Laboratory data

| composition | band gap [eV], measured |
|---|---|
| LuN (Fm-3m, rock-salt) | 1.6 |
| CdSe (F-43m, zinc blende) | 1.7 |
| CdS (P63mc, wurtzite, direct) | 2.4 |
| InN (P63mc, film, wurtzite, spectroscopic ellipsometry, 298 K) | 0.7 |
| Hg0.8Cd0.2Te (approximate value, 77 K) | 0.1 |
| In0.14Ga0.86N (film, pseudomorphic (strained) on GaN, photoreflection) | 2.9 |
| Ag3.97Ba4Si2Te9 (orthorhombic) | 0.9 |
| ZnSe (F-43m, zincblende) | 2.6 |
| Ga2Se3 (β, indirect, electroabsorption, 300 K) | 2.0 |
| Ga2Se3 (F-43m, zinc blende) | 1.9 |
| CdTe (cubic (Td), direct) | 1.6 |
| SnO2 (300 K) | 3.6 |
| Al0.2Ga0.8As (film, host layers of quantum well solar cell) | 1.7 |
| K4Nb6O17 (layered structure) | 3.4 |
| C (Fd-3m, diamond, low-temperature data where available) | 5.5 |
| Ga0.51In0.49P (direct, 300 K) | 1.8 |